Experimental results

Task: give the experimental result for LiSrAlF6 (P-31c, trigonal, 300 K).
Answer: thermal conductivity 3.3 W/(m K)

Task: give the experimental result for Co (373 K).
Answer: thermal conductivity 89.03 W/(m K)

Q: What thermal conductivity has been measured for InSb (1e+16 carriers per cm³, p-type, 373 K)?
A: 12 W/(m K).